Pb(Zn0.3333Nb0.6667)O3 (along [111]) by measurement -> static permittivity 900
BaTiO3 (ceramic, 298 K) by measurement -> static permittivity 1700
Hg2(N3)2 by measurement -> static permittivity 4.6
Be3Al2Si6O18 (beryl, along c, 298 K) by measurement -> static permittivity 6.07
Hg0.8Cd0.2Te by measurement -> static permittivity 18
CaAl2Si2O8 (ceramic, microwave frequency) by measurement -> static permittivity 7.4
TiO2 (α, 298 K) by measurement -> static permittivity 120.91
GaAs (high resistivity, microwave substrate) by measurement -> static permittivity 13
Y2BaCu0.9Mg0.1O5 (ceramic, microwave frequency) by measurement -> static permittivity 9.2
ZrTiO4 (ceramic, furnace-cooled (low) form) by measurement -> static permittivity 39.9
ZnS by measurement -> static permittivity 7.9
AlP (zincblende) by measurement -> static permittivity 9.8
La3Ga5.5Ta0.5O14 (langasite type, along c) by measurement -> static permittivity 78.95
SrTiO3 (approximate, low-temperature limit, 0 K) by measurement -> static permittivity 30000
GaAs by measurement -> static permittivity 12.93
RbHSO4 (epsilon22 component, at 100 kHz, 298 K) by measurement -> static permittivity 8
Mg2SiO4 (forsterite, at 1 MHz, along a, 293 K) by measurement -> static permittivity 6.97
Bi1.733Zn0.733Nb1.333O6.67 (ceramic, at 4.8 GHz) by measurement -> static permittivity 101
Al2O3 (ceramic, at 1 MHz, 96% purity) by measurement -> static permittivity 9.3
AgCl (long-wave electrical value) by measurement -> static permittivity 10.9
CaMg(CO3)2 (R-3, dolomite, at 1 MHz) by measurement -> static permittivity 7.46
PbCO3 (288 K) by measurement -> static permittivity 18.6
Al2O3 (at 0.1 GHz) by measurement -> static permittivity 9
GaPO4 (constant stress, along c) by measurement -> static permittivity 6.6
Ba8Ta6MgO24 (ceramic, at microwave frequency) by measurement -> static permittivity 26.6
GaAs by measurement -> static permittivity 12.53
Pb(Zn0.3333Nb0.6667)O3 (along [001]) by measurement -> static permittivity 3600
NH4H2AsO4 (in the basal plane) by measurement -> static permittivity 75
Zn1.7Ti0.175Zr0.525Fe0.6O4 (β) by measurement -> static permittivity 35
(NH4)2BeF4 (along c, 298 K) by measurement -> static permittivity 9
S (at 100 Hz to 1 kHz, along [100], 298 K) by measurement -> static permittivity 3.75
Sr(Zn0.5W0.5)O3 (ceramic, at 7.0 GHz) by measurement -> static permittivity 27.5